Laboratory data

Mg2Zn11 (cubic, Mg2Cu6Al5 type, incongruent, peritectic) by measurement -> melting point 379 °C
YbI2 (CdI2 type) by measurement -> melting point 772 °C
AmI2 (P21/c, EuI2 type, approximate) by measurement -> melting point 700 °C
Al2Se3 by measurement -> melting point 980 °C